Laboratory data

[lab-measured] Pd (polycrystal, hydrogen-free wire, 298 K): Young's modulus = 124.35 GPa
[lab-measured] Ir (Fm-3m, fcc): Young's modulus = 528 GPa
[lab-measured] BeO: Young's modulus = 401 GPa
[lab-measured] Au (film, film about 1 um thick): Young's modulus = 74 GPa
[lab-measured] CrNbSiTiZrC5 (film, nominal equimolar metals): Young's modulus = 360 GPa
[lab-measured] BaB6 (293 K): Young's modulus = 385.4 GPa
[lab-measured] W2C: Young's modulus = 420.58 GPa
[lab-measured] SiO2 (amorphous, film, dry thermal oxide, 325 nm thick): Young's modulus = 67 GPa
[lab-measured] Ir (fcc, 298 K): Young's modulus = 513 GPa
[lab-measured] Ni (electroformed): Young's modulus = 200 GPa
[lab-measured] KGd(WO4)2 (Yb-doped, along a): Young's modulus = 112.4 GPa
[lab-measured] Ag (polycrystal, commercially pure, fine-grained, 298 K): Young's modulus = 82.7 GPa